CO2 (Pa-3, CO2-I, to orthorhombic CO2-III (Cmca)) was studied experimentally, and its transition pressure equals 11 GPa.
As measured, Y (P63/mmc, α, hcp (Mg type), to Y-III, Sm type hR9, 298 K) is found to have a transition pressure of 12 GPa.
As measured, Lu (R-3m, hR9-Sm, to hP4-La type, 298 K) is found to have a transition pressure of 45 GPa.
Er (hP4, to hR24) was studied experimentally, and its transition pressure equals 58 GPa.
As measured, Fe2O3 (298 K) is found to have a transition pressure of 54 GPa.
As measured, Zn0.888Be0.112Se (semiconductor to metallic phase, increasing pressure) is found to have a transition pressure of 19.5 GPa.
As measured, Sc (to Sc-IV, 300 K) is found to have a transition pressure of 140 GPa.
SmH3 (hexagonal (hcp metal sublattice), to fcc metal sublattice) was studied experimentally, and its transition pressure equals 2 GPa.